{"formula": "Cu (900 K)", "source": "experimental", "thermal conductivity [W/(m K)]": 355}
{"formula": "SiO2 (α-quartz, along c, 298 K)", "source": "experimental", "thermal conductivity [W/(m K)]": 11}
{"formula": "Mo (293 K)", "source": "experimental", "thermal conductivity [W/(m K)]": 141}
{"formula": "Si3N4 (ceramic, HIPed 1750 °C, Al2O3 + Y2O3 additives, 298 K)", "source": "experimental", "thermal conductivity [W/(m K)]": 27}
{"formula": "B4C (reinforcement particles)", "source": "experimental", "thermal conductivity [W/(m K)]": 39}
{"formula": "Au0.107Cu0.893 (composition converted from wt%, 273 K)", "source": "experimental", "thermal conductivity [W/(m K)]": 90}
{"formula": "Si (diamond, 298 K)", "source": "experimental", "thermal conductivity [W/(m K)]": 149}
{"formula": "Ag (373 K)", "source": "experimental", "thermal conductivity [W/(m K)]": 414}
{"formula": "W (solid at the melting point, 3695 K)", "source": "experimental", "thermal conductivity [W/(m K)]": 95}
{"formula": "Mn (highest-purity specimen, 500 K)", "source": "experimental", "thermal conductivity [W/(m K)]": 9}
{"formula": "AgBr (cubic, 273 K)", "source": "experimental", "thermal conductivity [W/(m K)]": 1.2}
{"formula": "Rh (polycrystal, 173.2 K)", "source": "experimental", "thermal conductivity [W/(m K)]": 156}
{"formula": "Pb (pure, 373 K)", "source": "experimental", "thermal conductivity [W/(m K)]": 34}
{"formula": "Al2SiO4F2 (topaz, natural mineral, 273 K)", "source": "experimental", "thermal conductivity [W/(m K)]": 23}
{"formula": "Sb (273 K)", "source": "experimental", "thermal conductivity [W/(m K)]": 26}
{"formula": "SrFe12O19 (ceramic, 296 K)", "source": "experimental", "thermal conductivity [W/(m K)]": 3}